Values from experiment

WSe2 (2H, A exciton series limit, n = 2 to 5, thickness above 200 nm, exciton absorption series, 117 K) by measurement -> smallest direct gap 1.78 eV
SrS (Fm-3m, NaCl structure, at X, 2 K) by measurement -> smallest direct gap 4.83 eV
Ga0.48Al0.52As (Schottky barrier photoresponse, 300 K) by measurement -> smallest direct gap 2.12 eV
GaP (0 K) by measurement -> smallest direct gap 2.9 eV
FeSi2 (Cmce, film, β, epitaxial film on Si(111), optical absorption) by measurement -> smallest direct gap 0.86 eV
AlAs (recommended value) by measurement -> smallest direct gap 3.0 eV
CaO (at X, 2 K) by measurement -> smallest direct gap 6.88 eV
Pb3P2S8 (cubic) by measurement -> smallest direct gap 2.6 eV